Experimental results

Researchers measured Pr0.2Y0.8Ni2 (Fd-3m, C15 (MgCu2 type), for Pr) and found that its effective paramagnetic moment is 3.67 μB. When NpAl2 (Fd-3m, cubic Laves phase (MgCu2 type), Curie-Weiss fit, for Np) is measured, the effective paramagnetic moment is 2.3 μB. When HoCu4Al (P6/mmm, CaCu5 type, for Ho) is measured, the effective paramagnetic moment is 10.36 μB. Researchers measured DyFe4P12 (Im-3, filled skutterudite, per formula unit, one rare-earth atom, for Dy) and found that its effective paramagnetic moment is 10.7 μB. When Pr2NiGe3 (polycrystal, AlB2-derived hexagonal, fit above 50 K, for Pr) is measured, the effective paramagnetic moment is 3.59 μB. Researchers measured CrS (C2/c, for Cr) and found that its effective paramagnetic moment is 4.22 μB. Researchers measured Ni (from measured Curie constant, for Ni) and found that its effective paramagnetic moment is 1.59 μB. Researchers measured Tb2O3 (B, for Tb) and found that its effective paramagnetic moment is 9.6 μB. When CoF3(H2O)3.5 (for Co) is measured, the effective paramagnetic moment is 4.47 μB. Researchers measured Nd3Cu4P4O2 (high-temperature fit, for Nd) and found that its effective paramagnetic moment is 3.68 μB. When Eu2O3 (for Eu, 298 K) is measured, the effective paramagnetic moment is 3.32 μB. Researchers measured UAl2 (Fd-3m, MgCu2 type, for U) and found that its effective paramagnetic moment is 3.2 μB. When Nd2NiO4 (for Ni, 100 to 300 K) is measured, the effective paramagnetic moment is 3.33 μB. Researchers measured Fe(NH3)4Cl2 (for Fe) and found that its effective paramagnetic moment is 5.45 μB. When CoAl2O4 (Fd-3m, spinel, quenched from 1473 K, for Co) is measured, the effective paramagnetic moment is 4.82 μB. When UBe13 (high-temperature value, for U) is measured, the effective paramagnetic moment is 3.15 μB. When SrRuO3 (Pnma, polycrystal, orthorhombic perovskite, for Ru) is measured, the effective paramagnetic moment is 2.7 μB. When FeS (Curie-Weiss fit at high temperature, nominally stoichiometric, for Fe) is measured, the effective paramagnetic moment is 5.24 μB. Researchers measured EuPdSb (Pnma, TiNiSi type, for Eu) and found that its effective paramagnetic moment is 8.19 μB. Researchers measured KO3 (KO3 type, per O3- ozonide anion, Curie-Weiss above 50 K, for O) and found that its effective paramagnetic moment is 1.74 μB. Researchers measured (NH4)2Cu(SO4)2(H2O)6 (for Cu, 300 K) and found that its effective paramagnetic moment is 1.9 μB. When Mn2P2O7 (fit 195-770 K, for Mn) is measured, the effective paramagnetic moment is 6.05 μB. Researchers measured Zr0.9Hf0.1Zn2 and found that its effective paramagnetic moment is 1.27 μB. Researchers measured PrNi2 (Fd-3m, C15, for Pr) and found that its effective paramagnetic moment is 3.57 μB. Researchers measured U0.70Gd0.30Al2 (for Gd) and found that its effective paramagnetic moment is 8.32 μB. When PrCo2B2 (for Pr) is measured, the effective paramagnetic moment is 3.66 μB. When UFe2Al10 (YbFe2Al10 type, Curie-Weiss fit above 150 K, for U, along [100]) is measured, the effective paramagnetic moment is 3.13 μB. Researchers measured Yb2S3 (for Yb) and found that its effective paramagnetic moment is 4.28 μB. When CeRhGe3 (I4mm, BaNiSn3 type, for Ce) is measured, the effective paramagnetic moment is 2.53 μB. When Pr0.97Co4Sb9.52Ge2.61 (polycrystal, filled skutterudite, modified Curie-Weiss fit, 30-250 K only, for Pr) is measured, the effective paramagnetic moment is 3.77 μB. Researchers measured Cs2CoF6 (Fm-3m, K2PtCl6 type, for Co, 294 K) and found that its effective paramagnetic moment is 2.97 μB. When Tm5Co6Sn18 (I41/acd, Sn1-xErxEr4Rh6Sn18 type, for Tm) is measured, the effective paramagnetic moment is 7.9 μB.